composition & method & density [g/cm³] \\
\hline
Ta2O5 & experiment & 8 \\
ZnCO3 (smithsonite, specific gravity) & experiment & 4.3 \\
AlO(OH) (boehmite, typical value for natural mineral) & experiment & 3.03 \\
NdPb2BiS5 (experimental density) & experiment & 6.65 \\
Ca3Fe2(SiO4)3 (demantoid (andradite garnet)) & experiment & 3.85 \\
NaAlSiO4 (lo-carnegieite, 294 K) & experiment & 2.513 \\
B3Si & experiment & 2.52 \\
Ca4Al6Si6O24CO3 (meionite, 298 K) & experiment & 2.737 \\
Al2SiO4F2 (topaz) & experiment & 3.58 \\
Fe (pure) & experiment & 7.86 \\
Ag1.55Cu0.45S (I, cubic, X-ray density, 573 K) & experiment & 6.635 \\
CsV2O5 (P21/c, monoclinic) & experiment & 3.87 \\
Th2NOSb (I4/mmm, (Na0.25Bi0.75)2O2Cl type, oxygen saturated) & experiment & 9.76 \\
Ba2Zn2Fe12O22 (Y-type hexaferrite (Zn2Y)) & experiment & 5.46 \\
Zn3(PO4)2(H2O)4 (hopeite) & experiment & 3.04 \\
Ag2F (calculated from crystal structure) & experiment & 8.78 \\
CuHoPbSe3 (orthorhombic) & experiment & 7.827 \\
Pb3O4 (P42/mbc, minium, X-ray density) & experiment & 8.924 \\
KNa3(AlSiO4)4 (nepheline) & experiment & 2.623 \\
Yb5S(SiO4)3 (calculated from X-ray cell) & experiment & 7.34 \\
TaSi2 & experiment & 9.2 \\
ZnO (zincite, specific gravity) & experiment & 5.68 \\
Mo2C (cph (L'_3), 293 K) & experiment & 9.18 \\
Hg(CNO)2 (fulminate) & experiment & 4.42 \\
CsCa(NH2)3 (Pnma, distorted perovskite) & experiment & 2.58 \\
CoO (periclase group) & experiment & 6.438 \\
Al (99+% purity, specific gravity) & experiment & 2.7 \\
Al3Mg2 (β, approximate value) & experiment & 2.25 \\
Pd (99.5% purity) & experiment & 11.96 \\
SiC (cubic) & experiment & 3.21 \\
Na6Pd(SO3)4(H2O)2 (I41/a, tetragonal, directly measured, not X-ray) & experiment & 2.69 \\
Ir (at STP) & experiment & 22.52 \\